- Th3Al2 (tetragonal): unit cell (lab-measured) a = 8.13 Å, c = 4.22 Å
- Mn (γ, face-centered tetragonal, face-centred tetragonal cell): unit cell (lab-measured) a = 3.77 Å, c = 3.53 Å
- Cu3AsS4 (enargite, 299 K): unit cell (lab-measured) a = 6.43 Å, b = 7.42 Å, c = 6.14 Å
- Fe2GeO4 (Fd-3m, spinel, normal spinel): unit cell (lab-measured) a = 8.41 Å
- Sm5Co11C2 (hexagonal): unit cell (lab-measured) a = 5.15 Å, c = 10.74 Å
- CaSn(BO3)2 (R-3, nordenskioldine, dolomite type): unit cell (lab-measured) a = 4.86 Å, c = 16.07 Å
- PrH3 (Fm-3m, cubic, 298 K): unit cell (lab-measured) a = 5.49 Å
- Na3Li3Co2F12 (Ia-3d, powder, garnet): unit cell (lab-measured) a = 12.33 Å
- CuS (covellite): unit cell (lab-measured) a = 3.79 Å, c = 16.34 Å
- Sm2O2SO4 (powder, orthorhombic): unit cell (lab-measured) c = 13.15 Å
- K14Al14Si14O56(H2O)12 (powder, zeolite M, tetragonal, hydrated, cell dimensions uncertain): unit cell (lab-measured) a = 13.1 Å, c = 10.5 Å
- Sn19.3Cu3.7Zn1P21.2I8 (Pm-3n, type-I clathrate): unit cell (lab-measured) a = 10.88 Å
- U(SO4)2(H2O)4: unit cell (lab-measured) a = 14.67 Å, b = 11.09 Å, c = 5.69 Å
- LiCrTiO4 (Fd-3m, spinel): unit cell (lab-measured) a = 8.31 Å
- Tm2Ni15B9 (298 K): unit cell (lab-measured) a = 15.86 Å, b = 11.56 Å, c = 11.18 Å
- Cu2Te (hexagonal Ch type): unit cell (lab-measured) a = 4.24 Å, c = 7.27 Å
- (SnS)1.20TiS2 (SnS (Q) subcell of misfit layer compound, triclinic): unit cell (lab-measured) a = 5.83 Å, b = 5.68 Å, c = 11.68 Å
- GeAs4Te7 (trigonal, metastable compound): unit cell (lab-measured) a = 4.07 Å, c = 23.31 Å
- Ag2SO3: unit cell (lab-measured) a = 4.65 Å, b = 7.89 Å, c = 11.17 Å
- HoSF (P63/mmc, powder, hexagonal β): unit cell (lab-measured) a = 4.04 Å, c = 16.5 Å
- MgCd (AuCd type): unit cell (lab-measured) a = 3.22 Å
- UGa5Pd (P4/mmm, HoGa5Co type): unit cell (lab-measured) a = 4.32 Å, c = 6.86 Å
- Pb0.7117Bi0.2883 (P63/mmc, epsilon, hcp (A3), 293 K): unit cell (lab-measured) a = 3.51 Å
- Fe4Ti3SbO13(OH) (derbylite): unit cell (lab-measured) a = 7.16 Å, b = 14.35 Å, c = 4.97 Å
- Cu0.90Mo3S4 (R-3, CoMo3S4 type, hexagonal axes, 298 K): unit cell (lab-measured) a = 9.58 Å, c = 10.25 Å
- Er3Ga5O12 (Ia-3d, garnet): unit cell (lab-measured) a = 12.26 Å
- Ag2Si(S2O7)3 (trigonal, 153 K): unit cell (lab-measured) a = 15.95 Å, c = 10.31 Å
- NH4I (tetragonal CsCl type, below -42 C): unit cell (lab-measured) a = 4.32 Å
- YbS1.13 (Fm-3m, NaCl type): unit cell (lab-measured) a = 5.67 Å
- PrAu0.75Ga3.25 (I4/mmm, Al4Ba type): unit cell (lab-measured) a = 4.32 Å, c = 10.65 Å
- Ce(HPO4)(PO4)0.5(OH)0.5 (powder, monoclinic cell): unit cell (lab-measured) a = 21.04 Å, b = 6.56 Å, c = 6.95 Å
- Sb2S3: unit cell (lab-measured) a = 11.28 Å, b = 3.82 Å, c = 11.2 Å